Measured properties

Experiment gives H2O2 (solid, 267 K) a density of 1.6436 g/cm³. Experiments find that KAuF4 (I4/mcm, powder, KBrF4 type, X-ray density) has a density of 5.07 g/cm³.